{"formula": "Cu2HgGeS4 (high-temperature orthorhombic)", "source": "measured", "unit cell": "a = 7.682 Å"}